Experimental results

Experiment gives K2CdGe3Se8 (monoclinic) a unit cell of a = 7.607 Å, b = 12.402 Å, c = 17.659 Å. Experiment gives (BiScO3)0.37(PbTiO3)0.63 (film, perovskite, pseudocubic cell, approximate) a unit cell of a = 4.05 Å. Experiment gives NaNiO2 (R-3m, rhombohedral high-temperature form, CsCl2I type, high-temperature form, stable above about 220 C) a unit cell of a = 2.96 Å, c = 15.77 Å. Experiment gives SrRuO3 a unit cell of a = 5.56 Å, b = 7.87 Å, c = 5.55 Å. Experiments find that K2HgSnSe4 (tetragonal) has a unit cell of a = 8.053 Å, c = 6.95 Å. Experiments find that Ca2AlFeO5 has a unit cell of a = 5.341 Å, b = 14.507 Å, c = 5.559 Å. Experiment gives NpF3 (tysonite, cell with 2 formula units) a unit cell of a = 4.11 Å, c = 7.27 Å. Experiments find that BaTiO3 (Pm-3m, cubic perovskite, 473 K) has a unit cell of a = 4.004 Å. Experiment gives H2O (hexagonal ice) a unit cell of a = 4.53 Å, c = 7.41 Å. Experiment gives Ca (body-centered cubic, high-temperature form, stable above 428 C) a unit cell of a = 4.477 Å. Experiment gives Pb10(PO4)6O (apatite) a unit cell of a = 9.84 Å. Experiment gives TiO (cubic) a unit cell of a = 4.2 Å. Experiments find that SeO2 (P42/mbc, tetragonal) has a unit cell of a = 8.364 Å, c = 5.064 Å. Experiment gives PbBi2Te2S2 (aleksite, trigonal) a unit cell of c = 79.73 Å. Experiment gives YBa2Cu3O6.7 a unit cell of c = 11.705 Å. Experiments find that Ce2Rh3Ge5 (U2Co3Si5 type) has a unit cell of a = 10.097 Å, b = 12.09 Å, c = 5.987 Å. Experiments find that Ni0.1Mg0.9Al2O4 (Fd-3m, powder, spinel, quenched from 1273 K, 294 K) has a unit cell of a = 8.08 Å. Experiment gives LiNH2 (I-4, α, tetragonal) a unit cell of a = 5.032 Å, c = 10.256 Å. Experiments find that Cu2FeSn3S8 (rhodostannite, tetragonal) has a unit cell of a = 7.305 Å. Experiments find that CePt2 (Fd-3m, C15) has a unit cell of a = 7.725 Å. Experiments find that PtGe2 (orthorhombic) has a unit cell of a = 6.19 Å, b = 5.77 Å, c = 2.91 Å. Experiment gives Yb5ErCl13 a unit cell of a = 41.44 Å, b = 6.537 Å, c = 7.004 Å. Experiments find that Yb2Ba4Cu7O15 (247, O15-delta) has a unit cell of a = 3.81 Å, b = 3.86 Å, c = 50.45 Å. Experiment gives V3Si (Pm-3n, polycrystal, A15, stoichiometric, arc-melted) a unit cell of a = 4.741 Å. Experiments find that InPbRh3S2 (hexagonal) has a unit cell of a = 5.62 Å, c = 13.69 Å. Experiments find that NaFe2As2 (I4/mmm, ThCr2Si2 type, metastable) has a unit cell of a = 3.809 Å, c = 12.441 Å. Experiment gives Al2Pt (cF12) a unit cell of a = 5.92 Å. Experiment gives ZnF2 (P42/mnm, rutile) a unit cell of a = 4.72 Å, c = 3.14 Å. Experiments find that Ho1.18Fe4B4 (P-4c2, full superstructure period, 298 K) has a unit cell of c = 66.7 Å. Experiment gives PrBe13 a unit cell of a = 10.367 Å. Experiment gives Ru2Be3 (body-centred cubic) a unit cell of a = 11.42 Å. Experiment gives Au9In4 (γ' (γ-brass type), idealised formula of phase with homogeneity range) a unit cell of a = 9.82 Å.